Measured properties

composition & method & size of the valence band offset [eV] \\
\hline
Al2O3 (film, plasma-enhanced ALD film, with GaN, GaN's edge is higher) & experiment & 1.8 \\
InSb (Si overlayer on InSb substrate, with Si) & experiment & 0 \\